Laboratory data

[experimental] K8Ga8Sn38 (Pm-3n, clathrate-I, 298 K): thermal conductivity = 1.4 W/(m K)
[experimental] ZnS (chemical vapour deposited, listed in a product specification): thermal conductivity = 17 W/(m K)